Experimental results

| composition | effective paramagnetic moment [μB], measured |
|---|---|
| Co3O4 (Fd-3m, spinel, per tetrahedral Co2+, Co3+ nonmagnetic, for Co, 300 to 1000 K) | 4.14 |
| Tl2Fe(SO4)2(H2O)6 (for Fe, 299 K) | 5.46 |
| Dy (fit above 150 K, for Dy) | 10.8 |
| Dy0.6Er0.4Al2 (average over both rare earths) | 10.3 |
| Mn0.33NbSe2 (for Mn) | 4.9 |
| KCr(SO4)2(H2O)12 (for Cr, 300 K) | 3.84 |
| CeRh0.35Pd0.65Sn (P-62m, polycrystal, ZrNiAl type, preferentially oriented grains, fit above 100 K, for Ce, along c) | 2.5 |
| Eu2(SO4)3(H2O)8 (mean moment at 300 K, for Eu, 300 K) | 3.278 |
| ErBa2Cu3O7 (orthorhombic YBa2Cu3O7 type, as prepared, oxygen content 7-y, for Er) | 9.93 |
| TbO2 (face-centered cubic, for Tb) | 7.9 |
| CeCu2In (Fm-3m, L2_1 (Heusler), for Ce) | 2.52 |
| Nd2O3 (apparent moment at room temperature, for Nd, 298 K) | 3.66 |
| UIr (Curie-Weiss fit above 500 K, for U, 500 to 800 K) | 3.6 |
| Dy2O2Bi (I4/mmm, polycrystal, ThCr2Si2 type, for Dy, 40 to 300 K) | 10.86 |
| Co(N2H4)2SO4(H2O) (for Co) | 4.31 |
| Fe0.15Co0.85As3 (Im-3, skutterudite, after subtracting CoAs3 core diamagnetism, for Fe) | 1.88 |
| CeRu2Al10 (amorphous, Curie-Weiss fit above 30 K, for Ce) | 1.19 |
| Fe0.27Pt0.73 (total moment per Fe atom, includes Pt contribution, for Fe) | 5.4 |
| YCo3.5Cu0.5B (for Co) | 1.98 |
| CsOsF6 (for Os, 300 K) | 3.23 |
| Dy0.4Er0.6Al2 (average over both rare earths) | 10 |
| AmAs (for Am) | 1.36 |
| FeCl3 (for Fe) | 5.84 |
| PrRu2Si2 (for Pr) | 3.49 |
| V(NH3)6Br2 (approximate value, for V) | 3.9 |
| CrCl3 (for Cr, 100 to 300 K) | 3.9 |
| CdPdF4 (Pa-3, CaF2 variant, for Pd, 298 K) | 2.59 |
| Cr2(SO4)3 (for Cr, 14 to 64 K) | 3.5 |
| TcOF4 (for Tc, 298 K) | 1.76 |
| Ba4Ir3O10 (monoclinic, for Ir, along c, 100 to 350 K) | 0.4 |
| LaCo2P2 (tetragonal, for Co) | 1.34 |
| ErAs (Fm-3m, NaCl type, for Er) | 9.6 |